formula	saturation magnetisation (experimental) [T]
CoFe2O4 (spinel, 0 K)	0.597
Y3Fe5O12 (Ia-3d, ceramic, garnet, commercial microwave garnet)	0.175
CoFeNiAl1.25Cr (Im-3m, polycrystal, bcc, homogenised, 300 K)	0.378
BaFe12O19 (hexagonal ferrite, 298 K)	0.48
Y3Fe5O12 (garnet, saturation)	0.18
Ni50.4Mn27.9Ga21.7 (10M martensite)	0.623
NiFe2O4 (Fd-3m, spinel, spontaneous induction)	0.33
Gd1.35Y1.64Pb0.02Fe3.93Mn0.62Ga0.43O12 (film, (110) epitaxial garnet film)	0.0452
Sm2Co15Mn2 (from emu/g using estimated density, 15 kOe maximum field, 300 K)	1.23
Y2.6Ca0.4Fe4.2V0.2In0.6O12 (Ia-3d, ceramic, garnet, 300 K)	0.1438
MgFe2O4 (Fd-3m, spinel, 0 K)	0.18
Fe (purified)	2.15
Fe74Ni4Mo3B17Si2 (amorphous, metallic glass, saturation induction)	1.28
CoFe2O4 (spinel, 0 K)	0.622
Eu3Fe5O12 (garnet, 295 K)	0.117
MnAl (298 K)	0.75
Co2MnSi (film, (110)-textured 100 nm film on V, annealed at 300 C, 298 K)	1.11
Fe0.737Si0.166Al0.097 (Sendust, 9.6 wt% Si, 5.4 wt% Al)	1.05
ErFeO3 (weak ferromagnetism of canted antiferromagnet, along easy axis, along c, 298 K)	0.0081
Fe0.923Si0.077 (nominal 4% Si by weight, vacuum-melted)	2
Y2.69Bi0.31Fe4.65Al0.35O12 (film)	0.138
Gd3Fe5O12 (garnet, 295 K)	0.0056
Fe3O4 (magnetite)	0.608
Fe80B15Si5 (amorphous)	1.5